ZnSe (film, sputtered, 37 nm thick, ellipsometry) was studied experimentally, and its optical gap equals 2.56 eV.
As measured, Cu2ZnSnSe4 (film, optical absorption) is found to have an optical gap of 1.0 eV.
As measured, CuSbS2 (film, UV-vis absorption) is found to have an optical gap of 1.4 eV.
As measured, ZnO (film, Al-doped, sputtered in Ar at room temperature, Tauc plot, 298 K) is found to have an optical gap of 3.13 eV.